compound & method & Poisson's ratio \\
\hline
TiSi2 & experiment & 0.24 \\
Sn (body-centered tetragonal) & experiment & 0.36 \\
ZrO2 (ceramic, highly dense) & experiment & 0.23 \\
Se (trigonal, isotropic value calculated from elastic data) & experiment & 0.27 \\
LiBr (Fm-3m, rock salt, Hill average of single-crystal elastic constants, 295 K) & experiment & 0.25 \\
Co (Fm-3m, β (fcc), 298 K) & experiment & 0.34 \\
Sn (298 K) & experiment & 0.35 \\
Er (hcp) & experiment & 0.25 \\
Ag (-S12/S11 from single-crystal elastic constants, along [100], 298 K) & experiment & 0.43 \\
SiC (ceramic, α, sintered) & experiment & 0.14 \\
SrF2 (Hill average of single-crystal elastic constants, 260 K) & experiment & 0.29 \\
U (orthorhombic) & experiment & 0.24 \\
Ti (P63/mmc, α, hexagonal close-packed, 298 K) & experiment & 0.34 \\
Bi (isotropic) & experiment & 0.33 \\
Cd (polycrystal) & experiment & 0.28 \\
NaCl0.37Br0.63 (Fm-3m, rock salt, Hill average from single-crystal elastic constants, 300 K) & experiment & 0.26 \\